{"formula": "PbZr0.4Ti0.6O3 (film, epitaxial c-axis film clamped on Nb-doped SrTiO3 (100), zero DC bias, at 17 kHz, along c)", "source": "measured", "static permittivity": 170}
{"formula": "NaCl (Fm-3m, rock-salt, 80 K)", "source": "measured", "static permittivity": 5.6}
{"formula": "SiO2 (amorphous, average low-frequency value, 298 K)", "source": "measured", "static permittivity": 3.8}
{"formula": "CaTiO3 (Pnma, orthorhombic perovskite, at microwave frequency)", "source": "measured", "static permittivity": 162}
{"formula": "Bi12PbO19 (ceramic, microwave frequency)", "source": "measured", "static permittivity": 39}